Reported measurements

- Ba4Ge2SnS8Br2 (orthorhombic, calculated from X-ray cell): density (measured) 4.217 g/cm³
- SiO2 (quartz, specific gravity, rutilated gem variety): density (measured) 2.65 g/cm³
- GaN (298 K): density (measured) 6.1 g/cm³
- Cd3As2 (300 K): density (measured) 6.21 g/cm³
- BN (cubic (fcc)): density (measured) 3.43 g/cm³
- BeO (P63mc, bromellite, natural crystals, about 98% BeO): density (measured) 3.017 g/cm³
- MoCl3: density (measured) 3.74 g/cm³
- Rb2Mg(SO4)2(H2O)6 (293 K): density (measured) 2.3859 g/cm³